Laboratory data

According to lab measurements, Cd(NH4)NaP2O7(H2O)3 has a monoclinic angle β of 103.73 °.
In the laboratory, Sn2B3O6(OH) shows a monoclinic angle β of 95.31 °.
In the laboratory, Mn2(AsO4)(OH) (sarkinite) shows a monoclinic angle β of 108.98 °.
According to lab measurements, BaAl2Si2O8 (celsian) has a monoclinic angle β of 116 °.
In the laboratory, Ga2P6O18 shows a monoclinic angle β of 105.89 °.
In the laboratory, Ba2CaCuGa2F14 (BaMnGaF7 type) shows a monoclinic angle β of 91.76 °.
In the laboratory, KNdSiS4 (monoclinic) shows a monoclinic angle β of 107.86 °.
According to lab measurements, Li2SnF6 (β, Na2SnF6 type) has a monoclinic angle β of 116.9 °.
In the laboratory, Ba3Ga3N5 (monoclinic) shows a monoclinic angle β of 109.92 °.
In the laboratory, PbCu(SeO4)(OH)2 (franksousaite, monoclinic) shows a monoclinic angle β of 102.68 °.
According to lab measurements, CaAl2(Si2Al2)O10(OH)2 (margarite) has a monoclinic angle β of 95 °.
According to lab measurements, Ag3Pb10Sb11S28 (owyheeite, monoclinic) has a monoclinic angle β of 90.359 °.